- Ca4Al2(OH)14(H2O)6 (P21, at 589 nm, hydrocalumite, least principal value): refractive index (experimental) 1.535
- Mg3Pr2(NO3)12(H2O)24 (at 589 nm, in the basal plane): refractive index (experimental) 1.5255